formula, source, refractive index
"SiO2 (β-quartz, single value)", measured, 1.537
"Na4Ca(SO4)3(H2O)2 (at 589 nm, middle principal value)", measured, 1.494
"(UO2)3(AsO4)2(H2O)12 (at 589 nm, trögerite, uniaxial sample, in the basal plane)", measured, 1.624
"NaAlSi2O6 (at 589 nm, jadeite, greatest principal value)", measured, 1.652
"AlO(OH) (Pnma, at 589 nm, diaspore, least principal value)", measured, 1.705
V (at 632.8 nm), measured, 3.838
Si (at 1600 nm), measured, 3.48
"SiO2 (at 530 nm, quartz)", measured, 1.5468
KBr (at 1550 nm), measured, 1.54
"Ca2Mg5Si8O22(OH)2 (at 589 nm, tremolite, single representative index of anisotropic mineral)", measured, 1.61
"NaCa2Al5Si5O20(H2O)6 (at 589 nm, thomsonite, greatest principal value)", measured, 1.542
"MgO (at 589 nm, periclase)", measured, 1.74
"Pt (film, at 398.2 nm, electrolytically deposited)", measured, 1.74
"LiTaO3 (at 600 nm, along c, 298 K)", measured, 2.19
"Ba2NaNb5O15 (at 501.7 nm, middle principal value, 293 K)", measured, 2.386
"K2Co(SO4)2(H2O)6 (at 535 nm, monoclinic, greatest principal value)", measured, 1.5028